Measured properties

Researchers measured C (Fd-3m, film, 6.9e+14 carriers per cm³, diamond, boron-doped, homoepitaxial CVD film, Hall) and found that its hole mobility is 210 cm²/(V s). Researchers measured HgTe (5.4e+16 carriers per cm³, two-carrier analysis, electrons also present, Hall, 1.6 K) and found that its hole mobility is 620 cm²/(V s). Researchers measured Bi1.04Cu1.05Se0.99Cl0.01O (4.8e+18 carriers per cm³, p-type at this temperature, mixed conduction, Hall, 873 K) and found that its hole mobility is 24.1 cm²/(V s). Researchers measured ZnO (film, 5e+19 carriers per cm³, p-type, N-Ga codoped, Hall) and found that its hole mobility is 0.07 cm²/(V s). When SnS (P213, film, 7.9e+12 carriers per cm³, cubic) is measured, the hole mobility is 75 cm²/(V s). When ZnO (film, 1.8e+15 carriers per cm³, N-doped p-type, polycrystalline sol-gel film, as-deposited, Hall) is measured, the hole mobility is 8.85 cm²/(V s). Researchers measured InAs (F-43m, zincblende, 290 K) and found that its hole mobility is 240 cm²/(V s). Researchers measured ZnSe (F-43m, zincblende, high purity, 300 K) and found that its hole mobility is 28 cm²/(V s).